Values from experiment

composition	density (experimental) [g/cm³]
K3Fe10S14 (I4/mmm, bartonite, measured directly, natural mineral)	3.305
Th2N1.5O0.5Sb (I4/mmm, (Na0.25Bi0.75)2O2Cl type)	9.47
La6FeGe2S14 (hexagonal, calculated from X-ray cell)	4.59
GaSm3Ge0.5S7 (hexagonal, calculated from X-ray cell)	5.213
FeNi (tetrataenite)	8.28
AlSb	4.279
Zn (rolled, 293 K)	7.14
MnO2 (P42/mnm, pyrolusite, from X-ray cell)	5.189
W2C (hexagonal)	17.34
V2O5 (Pmn21)	3.357
CrB (orthorhombic, theoretical density)	6.11
Ca70Al30 (amorphous, metallic glass)	1.85
Ir2Be17	5.38
Yb4As3 (I-43d, anti-Th3P4 type)	8.977
N (solid, solidified gas)	1.03
Cd(OH)2 (P-3m1, β, C6 type, directly measured density, not X-ray)	4.81